Reported measurements

compound & method & resistivity [μΩ cm] \\
\hline
Pd & experiment & 10 \\
Cu0.706Zn0.294 (α (fcc), 70-30 brass by weight, annealed, 473 K) & experiment & 7.9 \\
Al (electrical conductivity, 293 K) & experiment & 2.8 \\
Zn (printed as conductivity, 273 K) & experiment & 5.5 \\
Cu (pure, annealed, 100% IACS) & experiment & 1.7 \\
Ni (printed as conductivity, 298 K) & experiment & 6.8 \\
Pr (hexagonal, 298 K) & experiment & 68 \\
Au (film, electroplated, about 25 um thick) & experiment & 2.9 \\
Cu0.804Zn0.196 (20 wt% Zn, 293 K) & experiment & 5.3 \\
Cu0.030Au0.970 (alloy, composition converted from wt%, 400 K) & experiment & 4.5 \\
Ga (along b, 273.15 K) & experiment & 7.2 \\
Ga (alpha, along a, 293 K) & experiment & 8.1 \\
PrB6 (zone-melted, 298 K) & experiment & 15 \\
Tb (298 K) & experiment & 114 \\
MoSi2 (film, co-sputtered, on n+ polysilicon, 300 K) & experiment & 100 \\
Cu (Fm-3m, fcc, 298 K) & experiment & 1.7 \\